Researchers measured InAs (bulk) and found that its zone-centre TO phonon is 217 cm⁻¹.